Cu₃YS₃ is a semiconductor whose forbidden gap is around 1.78 eV.

Ge₁₀Rh₄Y₅ has a forbidden gap of 0 eV. It is a metal.